{"formula": "Ag (293 K)", "source": "measured", "heat capacity [J/(mol K)]": 25.24}
{"formula": "Pb (fcc, 273 to 373 K)", "source": "measured", "heat capacity [J/(mol K)]": 26.9}
{"formula": "B2O3 (amorphous, 298 K)", "source": "measured", "heat capacity [J/(mol K)]": 62.8}
{"formula": "ThOSe (P4/nmm, PbFCl type, 300 K)", "source": "measured", "heat capacity [J/(mol K)]": 72.75}
{"formula": "SiC (beta, CVD material, 298 K)", "source": "measured", "heat capacity [J/(mol K)]": 29.4}
{"formula": "BaCO3 (298 K)", "source": "measured", "heat capacity [J/(mol K)]": 85}
{"formula": "Ag2S (298 K)", "source": "measured", "heat capacity [J/(mol K)]": 76.2}
{"formula": "AuI (323 K)", "source": "measured", "heat capacity [J/(mol K)]": 58.6}
{"formula": "Y", "source": "measured", "heat capacity [J/(mol K)]": 25.9}
{"formula": "V (293 K)", "source": "measured", "heat capacity [J/(mol K)]": 25.7}
{"formula": "Ni0.3Zn0.7Fe2O4 (annealed at 1200 C, 298.73 K)", "source": "measured", "heat capacity [J/(mol K)]": 148.8}
{"formula": "Ge (Fd-3m, diamond, 300 K)", "source": "measured", "heat capacity [J/(mol K)]": 23.2}
{"formula": "C (diamond, 300 K)", "source": "measured", "heat capacity [J/(mol K)]": 6.01}
{"formula": "Mn2O3 (298 K)", "source": "measured", "heat capacity [J/(mol K)]": 98.72}
{"formula": "NaCl (cubic)", "source": "measured", "heat capacity [J/(mol K)]": 50.84}
{"formula": "Mg2Al4Si5O18 (cordierite, 298 K)", "source": "measured", "heat capacity [J/(mol K)]": 443.28}